Mg1.8Fe0.2SiO4 (olivine, 300 K) was studied experimentally, and its elastic constant C66 equals 78.29 GPa.
ZrSiO4 (I41/amd, zircon, nonmetamict, 298 K) was studied experimentally, and its elastic constant C66 equals 48.3 GPa.
As measured, TeO2 (P41212, paratellurite) is found to have an elastic constant C66 of 66.8 GPa.
As measured, SiO2 (α-quartz, isothermal, constant field, 298 K) is found to have an elastic constant C66 of 39.88 GPa.
As measured, TiO2 (rutile) is found to have an elastic constant C66 of 189.4 GPa.
As measured, U (α, 293 K) is found to have an elastic constant C66 of 74 GPa.
As measured, CaWO4 is found to have an elastic constant C66 of 45.073 GPa.
As measured, SiC (P63mc, 6H, from (C11-C12)/2) is found to have an elastic constant C66 of 204 GPa.
As measured, Ca3(VO4)2 (R3c, II, trigonal) is found to have an elastic constant C66 of 26.26 GPa.
As measured, SnF2 (monoclinic, Cartesian axes 1 along a, 2 along b, 293 K) is found to have an elastic constant C66 of 14.41 GPa.
As measured, TiSe2 (P-3m1, trigonal) is found to have an elastic constant C66 of 39 GPa.
Ru (P63/mmc, hcp, 923 K) was studied experimentally, and its elastic constant C66 equals 166.2 GPa.
Al2BeO4 (chrysoberyl, 298 K) was studied experimentally, and its elastic constant C66 equals 151.8 GPa.
As measured, GaN (P63mc, wurtzite) is found to have an elastic constant C66 of 109 GPa.
LiNbO3 (R3c) was studied experimentally, and its elastic constant C66 equals 72.8 GPa.
Hf (73 K) was studied experimentally, and its elastic constant C66 equals 57.2 GPa.
As measured, ScAlO3 (orthorhombic perovskite, orthorhombic axes, Pbnm setting) is found to have an elastic constant C66 of 163 GPa.
As measured, TiO2 (P42/mnm, rutile, 573 K) is found to have an elastic constant C66 of 173.1 GPa.
As measured, Mg1.8Fe0.2SiO4 (olivine, 1100 K) is found to have an elastic constant C66 of 65.53 GPa.
As measured, CaMoO4 (tetragonal, 298 K) is found to have an elastic constant C66 of 45.58 GPa.
As measured, Na2Al2Si3O10(H2O)2 (natrolite) is found to have an elastic constant C66 of 42.3 GPa.
As measured, NH4H2PO4 (tetragonal, 293 K) is found to have an elastic constant C66 of 5.95 GPa.
As measured, Mg1.8Fe0.2SiO4 (olivine, isothermal, 298 K) is found to have an elastic constant C66 of 78.3 GPa.
Na0.91Ca0.09Al1.09Si2.91O8 (plagioclase) was studied experimentally, and its elastic constant C66 equals 31.1 GPa.
Mg2SiO4 (forsterite (olivine), 298 K) was studied experimentally, and its elastic constant C66 equals 80.9 GPa.
Co (P63/mmc, hcp, 73 K) was studied experimentally, and its elastic constant C66 equals 76.2 GPa.
As measured, KH2PO4 (293 K) is found to have an elastic constant C66 of 6.8 GPa.
As measured, Hg2Cl2 (calomel, 293 K) is found to have an elastic constant C66 of 12.3 GPa.
As measured, Mg0.8Fe0.2SiO3 (orthorhombic pyroxene, 298 K) is found to have an elastic constant C66 of 77.7 GPa.
Bi (80 K) was studied experimentally, and its elastic constant C66 equals 22.4 GPa.
Na0.71Ca0.29Al1.29Si2.71O8 (plagioclase, natural An29, finely twinned, treated as monoclinic, X=a Y=b Z=c*) was studied experimentally, and its elastic constant C66 equals 34.3 GPa.
As measured, Mg (hcp) is found to have an elastic constant C66 of 16.8 GPa.